Experimental results

compound, source, band gap [eV]
CsGeI3 (rhombohedral), measured, 1.6
CaS (host lattice of activated phosphor), measured, 4.8
"InAs (direct, 300 K)", measured, 0.4
"Ga0.32In0.68As (film, epilayer, composition approximate, 300 K)", measured, 0.6
"C (diamond, bulk)", measured, 5.5
AgI (approximate value), measured, 3.1
Al0.5In0.5P (indirect (X)), measured, 2.4
"CuNiO2 (film, sol-gel film, grain size 115 nm)", measured, 2.4